Measured properties

As measured, Zr (to 6 neighbours in same close-packed layer, for Zr-Zr, 298 K) is found to have a bond length of 3.2 Å.
As measured, GeAsSe (Pnna, shorter of two distances, for Ge-Se) is found to have a bond length of 2.4 Å.